Measured properties

- TiO2 (P42/mnm, rutile, Hill average of single-crystal elastic constants, elastic, 298 K): Debye temperature (measured) 778.1 K
- LiF (value at 0 K): Debye temperature (measured) 740 K
- YNi5 (polycrystal, Haucke compound, calorimetric): Debye temperature (measured) 449.8 K
- ZnGeP2 (low-temperature limit, T to 0 K): Debye temperature (measured) 428 K
- LiCl (Fm-3m, rock salt, from room-temperature elastic constants, Hill average, elastic, 295 K): Debye temperature (measured) 392 K
- Ta0.84W0.16 (Im-3m, A2 (bcc), low-temperature limit, calorimetric): Debye temperature (measured) 265 K
- RbBr (from heat capacity near T = half theta, calorimetric): Debye temperature (measured) 130 K
- Mg5Tl2 (Ibam, orthorhombic, resistivity): Debye temperature (measured) 125 K
- Si (diffraction, 300 K): Debye temperature (measured) 593 K
- Na (cubic, elastic, 0 K): Debye temperature (measured) 147.43 K
- Pt (fcc, calorimetric, 298 K): Debye temperature (measured) 225 K
- Cs (from measurements near half the Debye temperature): Debye temperature (measured) 45 K